- Mg4Nb1.9375V0.0625O9 (ceramic, corundum-type, at microwave frequencies): static permittivity (lab-measured) 11.6
- As2Se3 (along c): static permittivity (lab-measured) 12.4
- LaInO3 (perovskite): static permittivity (lab-measured) 39
- K0.5Na0.5NbO3 (solid-state crystal growth): static permittivity (lab-measured) 1015
- PbZr0.52Ti0.48O3 (film, at 1 kHz, oriented film, along [111]): static permittivity (lab-measured) 840.6
- SmTiNb0.5Ta0.5O6 (ceramic, at microwave frequency): static permittivity (lab-measured) 39.3
- Ba0.64Sr0.36TiO3 (ceramic, at 200 Hz, tape cast): static permittivity (lab-measured) 4478
- Pb(Zn0.0667Nb0.1333Zr0.4Ti0.4)O3 (ceramic, perovskite, 0.3 wt% NiO doped, poled ceramic): static permittivity (lab-measured) 1250
- Rb2MnCl4 (I4/mmm, K2NiF4 type, in the basal plane, 300 K): static permittivity (lab-measured) 7.3
- MgSnO3 (ceramic, at 1 MHz, 293 K): static permittivity (lab-measured) 33
- GaN (wurtzite, in the basal plane): static permittivity (lab-measured) 9.5
- MgFe2O4 (ceramic, at 6.6 cm wavelength, sintered at 1200 °C, slowly cooled): static permittivity (lab-measured) 8.53
- BaSO4 (baryte, along b): static permittivity (lab-measured) 12.2
- SrO: static permittivity (lab-measured) 13.1
- SiC (3C and 6H): static permittivity (lab-measured) 9.7
- PbZn0.31Nb0.62Ti0.07O3 (eps33, stress-free, along poling direction): static permittivity (lab-measured) 3500
- ZnS: static permittivity (lab-measured) 8.4
- GaAs (cubic, 298 K): static permittivity (lab-measured) 12.9
- PbCl2 (Pnma, C23, at 5 MHz): static permittivity (lab-measured) 33.5
- BaSO4 (barite, at high radio frequency, along b): static permittivity (lab-measured) 12.25
- Li2SO4(H2O) (monoclinic, component 22, along b): static permittivity (lab-measured) 10.3
- (Ca0.4Sm0.4TiO3)0.5(Li0.5Nd0.5TiO3)0.5 (ceramic, perovskite, at microwave frequency): static permittivity (lab-measured) 106
- Al2O3 (at 1 kHz, 298 K): static permittivity (lab-measured) 8.83
- Bi12GeO20 (ceramic, microwave frequency): static permittivity (lab-measured) 38